Laboratory data

Measurements on V3Pd (Pm-3n, A15) yield a superconducting temperature of 0.082 K.

By experiment, one obtains for Bi3Fe a superconducting temperature of 1 K.

Measurements on La1.8Sr0.2CuO4 (I4/mmm, K2NiF4 type, onset) yield a superconducting temperature of 37 K.

By experiment, one obtains for CaCsFe4As4 (P4/mmm, 1144) a superconducting temperature of 32 K.

Measurements on MoN yield a superconducting temperature of 12 K.

By experiment, one obtains for Tl2Ba2CaCu2O8 (Tl2212) a superconducting temperature of 108 K.

Measurements on W (film, 0.2 um film deposited on cryogenic substrate) yield a superconducting temperature of 4.1 K.

By experiment, one obtains for Tl (zero-disorder value) a superconducting temperature of 2.38 K.

By experiment, one obtains for Zn a superconducting temperature of 0.92 K.

Measurements on Ti0.405Zr0.595 (P63/mmc, α (equilibrium hcp), annealed) yield a superconducting temperature of 1.08 K.

Measurements on LaO0.54F0.46BiS2 (zero-resistance temperature) yield a superconducting temperature of 3.1 K.

By experiment, one obtains for UPd2Al3 a superconducting temperature of 1.8 K.

Measurements on Tl0.64Pb0.2Bi0.16Sr2Ca2Cu3O9 (ceramic, 1223, zero resistance; nominal Tl:Pb:Bi ratio, ideal 1223 formula) yield a superconducting temperature of 120 K.

By experiment, one obtains for EuBa2Cu3O7 (film, 0.5 um sputtered film on MgO (100)) a superconducting temperature of 90 K.

By experiment, one obtains for Ir0.80Rh0.20 a superconducting temperature of 0.034 K.

By experiment, one obtains for Ta2C (L'_3) a superconducting temperature of 3.26 K.

Measurements on EuBa2Cu3O7 (oxygen-deficient) yield a superconducting temperature of 94 K.

By experiment, one obtains for PbMo6S8 (Chevrel phase, approximate) a superconducting temperature of 14 K.

By experiment, one obtains for Nb0.9Ti0.1 (Im-3m, bcc) a superconducting temperature of 9.61 K.

By experiment, one obtains for Mo2C (L3') a superconducting temperature of 2.78 K.

By experiment, one obtains for La1.5Pb0.5CuO4.25 (K2NiF4 type, onset, annealed under 40 bar oxygen, nominal composition) a superconducting temperature of 15 K.

By experiment, one obtains for GdO0.91F0.09FeAs (polycrystal, bulk, at maximum of dR/dT) a superconducting temperature of 52 K.

By experiment, one obtains for Y2C3 (I-43d, polycrystal, Pu2C3 type, medium-Tc phase, high-pressure synthesized) a superconducting temperature of 13.9 K.

Measurements on Tl2Ba2CuO6 (I4/mmm, polycrystal, onset, prepared at 900 C, partially melted, large BaCuO2 impurity) yield a superconducting temperature of 90 K.

Measurements on Mo32Ru48P20 (amorphous, liquid-quenched) yield a superconducting temperature of 4.68 K.

Measurements on V3Ga (Pm-3n, A15) yield a superconducting temperature of 16 K.

Measurements on Nb0.9Rh1.1 (AuCd type, oP4) yield a superconducting temperature of 3.07 K.

Measurements on NdFeAsO0.85F0.15 (P4/nmm, ZrCuSiAs type) yield a superconducting temperature of 47 K.

By experiment, one obtains for V3Si0.87Ga0.13 (Pm-3n, Cr3Si type) a superconducting temperature of 13.3 K.

Measurements on YBa2Cu3O6.8 (orthorhombic 123, approximate, end of 90 K plateau) yield a superconducting temperature of 90 K.

Measurements on YBa2Cu3O6.41 (approximate; quenched from 520 C then annealed at room temperature for days) yield a superconducting temperature of 20 K.

By experiment, one obtains for YBa2Cu3O7 (film, zero resistance, laser-ablated 0.21 um film on SrTiO3, nominal O7-delta, oxygen content not determined) a superconducting temperature of 87 K.